Laboratory data

FeCl2 (relative to Fe metal, for Fe, 78 K) was studied experimentally, and its isomer shift equals 1.097 mm/s.

Mg0.676Fe0.521Al1.773Ti0.018O4 (Fd-3m, spinel, vs room-temperature alpha-iron; Fe2+, fitted as distribution over sites, for Fe, 220 K) was studied experimentally, and its isomer shift equals 1.02 mm/s.

As measured, Fe6(OH)12SO4(H2O)8 (P-3m1, green rust GR2(SO4), Fe(III) site, relative to alpha-Fe at ambient; about 8 H2O, for Fe, 77 K) is found to have an isomer shift of 0.47 mm/s.

SnMo6S8 (relative to BaSnO3, for Sn, 300 K) was studied experimentally, and its isomer shift equals 3.61 mm/s.

FeNi (P4/mmm, tetrataenite, relative to alpha-Fe at 295 K; New Halfa meteorite, for Fe, 298 K) was studied experimentally, and its isomer shift equals 0.05 mm/s.

Nb6Sn5 (relative to BaSnO3 source, for Sn) was studied experimentally, and its isomer shift equals 1.97 mm/s.

As measured, YSr2Cu2.78Fe0.01(PO4)0.21O7 (Pmmm, polycrystal, vs metallic Fe at RT; species F, fivefold pyramidal Cu(2) site, for Fe, 298 K) is found to have an isomer shift of 0.228 mm/s.

As measured, SnTe (Fm-3m, NaCl type, relative to BaSnO3, for Sn, 300 K) is found to have an isomer shift of 3.48 mm/s.

As measured, Eu2FeNbO6 (powder, vs EuF3, for Eu, 298 K) is found to have an isomer shift of 0.788 mm/s.

As measured, Au (relative to 197Pt in Pt foil source, for Au, 4.2 K) is found to have an isomer shift of -1.2 mm/s.

Na2SnS3 (beta, relative to BaSnO3 source at room temperature, for Sn, 77 K) was studied experimentally, and its isomer shift equals 1.29 mm/s.

As measured, Ba(IO3)2 (129I, relative to ZnTe, for I, 80 K) is found to have an isomer shift of 1.11 mm/s.